Values from experiment

compound	piezoelectric coefficient d31 (experimental) [pC/N]
Ba0.81Ca0.19TiO3 (ceramic, poled, magnitude printed without sign, 298 K)	-43
BaTiO3 (ceramic, poled at 123 C and cooled in field, 298 K)	-46.4
PbZr0.65Ti0.35O3 (film, (100)-oriented film on substrate)	-100
BaTiO3 (P4mm, tetragonal, [111]-poled engineered domains, 10 um domain size, along [111])	-140.5
AlN (representative bulk value)	-2.6
PbTi0.48Zr0.52O3 (ceramic, poled)	-94
Pb(Yb0.5Nb0.5)0.6Ti0.4O3 ([001] poled, domain engineered)	-500
LiGaO2 (orthorhombic)	-2.5
PbTiO3 (tetragonal (4mm))	-25
BaTiO3 (ceramic, perovskite, poled ceramic, sample II, 298 K)	-78
Pb0.5Ba0.5Nb2O6 (tungsten bronze, near this composition, peak value)	-90
K0.5Na0.5NbO3 (ceramic, 0.5 mol% K4CuNb8O23 added, poled, 298 K)	-32